As measured, Fe0.5Mn0.5WO4 (P2/c, wolframite, X-ray density, 298 K) is found to have a density of 7.376 g/cm³.
Ba(Mg0.33Nb0.67)O3 (perovskite-type) was studied experimentally, and its density equals 6.236 g/cm³.
LiAlSi2O6 (spodumene, natural mineral, typical average) was studied experimentally, and its density equals 3.17 g/cm³.
UO3 (ϑ, hexagonal, X-ray density) was studied experimentally, and its density equals 7.37 g/cm³.
Cr was studied experimentally, and its density equals 7.191 g/cm³.
Ba2DyAlO5 (monoclinic, X-ray density) was studied experimentally, and its density equals 6.275 g/cm³.
Cr2(SO4)3(H2O)18 (298 K) was studied experimentally, and its density equals 1.86 g/cm³.
As measured, Li3Sb (β, X-ray density) is found to have a density of 3.34 g/cm³.
CuAlGeSe4 (tetragonal, calculated from lattice parameters) was studied experimentally, and its density equals 4.76 g/cm³.
As2S3 (orpiment) was studied experimentally, and its density equals 3.5 g/cm³.
MnO2 (P42/mnm, pyrolusite (rutile type)) was studied experimentally, and its density equals 5.27 g/cm³.
As measured, Rh2Ge (orthorhombic) is found to have a density of 11.2 g/cm³.